K2Hg6S7 is a semiconductor. Its band gap is 1.51 eV. Mercury(II) sulfide (HgS) possesses a band gap of 2.0 eV.